[experimental] Ga (at standard temperature, along c): resistivity = 56 μΩ cm
[experimental] TaC (cubic): resistivity = 30 μΩ cm
[experimental] Ti2AlN (polycrystal, MAX phase, conductivity of a pellet): resistivity = 35 μΩ cm
[experimental] Gd (P63/mmc, hcp, along c, 300 K): resistivity = 118 μΩ cm
[experimental] Cu (Fm-3m, fcc, ideal resistivity, impurity part subtracted, 273.15 K): resistivity = 1.6 μΩ cm
[experimental] Cu0.935Ni0.065 (293 K): resistivity = 10 μΩ cm
[experimental] NbN0.961 (49 at.% N, nitrided wire): resistivity = 80 μΩ cm
[experimental] Mo (film, lowest reported thin-film value, 295 K): resistivity = 5.2 μΩ cm
[experimental] Rh (373 K): resistivity = 6.6 μΩ cm
[experimental] W (film, CVD film 60-200 nm thick, as-deposited, approximate): resistivity = 10 μΩ cm
[experimental] Tl (295 K): resistivity = 16 μΩ cm
[experimental] W (bcc): resistivity = 5.3 μΩ cm
[experimental] TiSi2 (C54): resistivity = 15 μΩ cm
[experimental] VN: resistivity = 81 μΩ cm
[experimental] Cu0.854Zn0.146 (85 wt% Cu, 350 K): resistivity = 5 μΩ cm
[experimental] Ag0.855Cd0.145 (formula converted from nominal weight percent): resistivity = 4.9 μΩ cm
[experimental] Pu (polycrystal, α, residual resistivity subtracted, 150 K): resistivity = 153 μΩ cm
[experimental] In (273 K): resistivity = 8.2 μΩ cm
[experimental] Ni0.768Cr0.220Ti0.012 (annealed 400 C 1 h, nominal composition converted from wt%): resistivity = 128 μΩ cm
[experimental] Mg2Pb (298 K): resistivity = 202 μΩ cm
[experimental] HfC (Fm-3m, B1): resistivity = 37 μΩ cm
[experimental] Ti50Be40Zr10 (amorphous, melt-spun type ribbon, absolute accuracy 15%, 77 K): resistivity = 262 μΩ cm
[experimental] Ti55Nb30Si10B5 (amorphous): resistivity = 180 μΩ cm
[experimental] W (1000 K): resistivity = 26 μΩ cm